Table 1. Band gap of some solids
Material	Eg (eV)
BaPt₄Ge₁₂	0
Li₄CdGe₂S₇	3.6